Laboratory data

| compound | bond length [Å], experimental |
|---|---|
| CaO (for Ca-O) | 2.4 |
| NaB3O5 (β, 6-coordinate Na site, for Na-O) | 2.6 |
| PdF2 (high-pressure cubic, for Pd-F) | 2.2 |
| Sc2Fe3Si5 (P4/mnc, Sc2Fe3Si5 type, for Sc-Sc) | 3.7 |
| V3Sn (Pm-3n, A15, for V-V) | 2.5 |
| Na7K7Be14P14O56(H2O)20 (P321, powder, beryllophosphate-H (BPH), for K-O) | 2.8 |
| Co (Fm-3m, fcc, metastable phase, for Co-Co, 298 K) | 2.5 |
| Ba1.14Mo8O16 (triclinic, Mo(2)-Mo(2'), regular clusters, for Mo-Mo) | 2.6 |
| ErSCl (Pmmn, FeOCl type, mean of 4 distances; S and Cl sites assigned by structural analogy, for Er-S) | 2.7 |
| NaCl (for Na-Cl) | 2.8 |
| Li4GeO4 (mean over LiO4 tetrahedron, second Li site, for Li-O) | 2 |
| C (graphite, for C-C, in the basal plane) | 1.4 |
| Ho (for Ho-Ho) | 3.5 |
| CaMgSi2O6 (C2/c, diopside, to O2 site, for Mg-O) | 2.1 |
| MnS (Fm-3m, rock salt, for Mn-S, 298 K) | 2.6 |
| TeCl4 (C2/c, mean of three terminal Cl, for Te-Cl, 293 K) | 2.3 |